InAs (7.4e+16 carriers per cm³, n-type, 120 K) | experimental | Seebeck coefficient -95 μV/K
ZrC0.903 | experimental | Seebeck coefficient -6.3 μV/K
Au (573.1 K) | experimental | Seebeck coefficient 2.9 μV/K
LaB6 (ceramic, sintered, 298 K) | experimental | Seebeck coefficient -2.1 μV/K
Ca (300 K) | experimental | Seebeck coefficient 10.3 μV/K
PtSb2 (Pa-3, pyrite, Te doped, net donor density about 1e17 cm-3, compensation about 0.8, 125 K) | experimental | Seebeck coefficient 150 μV/K
Pb0.9995In0.0005Te (polycrystal, 4.8e+18 carriers per cm³, n-type, spark plasma sintered, 300 K) | experimental | Seebeck coefficient -200 μV/K
Nb (older Pb reference scale, 150 K) | experimental | Seebeck coefficient 1.42 μV/K
Ba0.08Yb0.09Co4Sb12 (Im-3, 4e+20 carriers per cm³, filled skutterudite, n-type, 298 K) | experimental | Seebeck coefficient -109.9 μV/K
Er (1000 K) | experimental | Seebeck coefficient 4.2 μV/K
Ni0.5Rh0.5 | experimental | Seebeck coefficient 12.2 μV/K
V (polycrystal, 1300 K) | experimental | Seebeck coefficient 9.5 μV/K
Rh (1273.1 K) | experimental | Seebeck coefficient -1.72 μV/K
Na (298 K) | experimental | Seebeck coefficient -5 μV/K
NbN0.95 | experimental | Seebeck coefficient -1.5 μV/K
Y (in the basal plane, 200 K) | experimental | Seebeck coefficient -1.9 μV/K
Mo (1500 K) | experimental | Seebeck coefficient 13.7 μV/K
Y (100 K) | experimental | Seebeck coefficient -5.1 μV/K
Pt (1100 K) | experimental | Seebeck coefficient -18.77 μV/K
TiC0.69 (approximate value) | experimental | Seebeck coefficient -1.5 μV/K
Os (1500 K) | experimental | Seebeck coefficient -8.5 μV/K
Zr (older Pb reference scale, 80 K) | experimental | Seebeck coefficient 3 μV/K
Cr (older Pb reference scale, 150 K) | experimental | Seebeck coefficient 7 μV/K
Bi (mean over 0-100 C, 273 to 373 K) | experimental | Seebeck coefficient -79 μV/K
Mo (200 K) | experimental | Seebeck coefficient 2.5 μV/K
Nd (polycrystal, 20 K) | experimental | Seebeck coefficient -4.3 μV/K
VO2 (film, high-temperature, metallic phase, above transition, 353 K) | experimental | Seebeck coefficient -23 μV/K
La2.25Ca0.778Te4 (polycrystal, 1.3e+21 carriers per cm³, 298 K) | experimental | Seebeck coefficient -37.2 μV/K
NiS (P63/mmc, B8 (NiAs type), n-type, quenched from above 620 K, in the basal plane) | experimental | Seebeck coefficient -3 μV/K
NbN (300 K) | experimental | Seebeck coefficient 0.6 μV/K
Na (273 K) | experimental | Seebeck coefficient -5.4 μV/K
Ge0.85Mn0.15Te (polycrystal, 4.8e+21 carriers per cm³, rhombohedral, p-type, 298 K) | experimental | Seebeck coefficient 43.54 μV/K